Experimental results

- I2 (heat of atomization at 25 C, 298 K): cohesive energy (measured) 1.1 eV per atom
- Ag (Fm-3m, fcc, sublimation energy): cohesive energy (measured) 3 eV per atom